Laboratory data

In the laboratory, Si (Si 2p3/2, silicon wafer, for Si) shows a core-level binding energy of 99.6 eV.
In the laboratory, MnSe (Mn 2p, for Mn) shows a core-level binding energy of 641.8 eV.
In the laboratory, Sr (3p1/2, for Sr) shows a core-level binding energy of 279.1 eV.
According to lab measurements, SiN0.8 (amorphous, film, Si 2p, relative to valence band maximum, not Fermi level, for Si) has a core-level binding energy of 100.4 eV.
According to lab measurements, MoSi2 (3d5/2, for Mo) has a core-level binding energy of 227.7 eV.
In the laboratory, PbO2 (O 1s, average of database entries, for O) shows a core-level binding energy of 528.4 eV.
According to lab measurements, TaC0.96 (disordered, 4f7/2, for Ta) has a core-level binding energy of 23.52 eV.
In the laboratory, Tb (4d5/2, multiplet-split, for Tb) shows a core-level binding energy of 150.5 eV.
In the laboratory, W (4s1/2, for W) shows a core-level binding energy of 592 eV.
According to lab measurements, YH3 (3d5/2, for Y) has a core-level binding energy of 157.5 eV.
In the laboratory, In2O3 (film, O 1s, lattice oxygen near In3+, Sn-doped (ITO, 10% SnO2 target), C 1s at 284.8 eV, for O, 298 K) shows a core-level binding energy of 529.95 eV.
According to lab measurements, Si (2p, n-type, relative to Fermi level, for Si) has a core-level binding energy of 99.9 eV.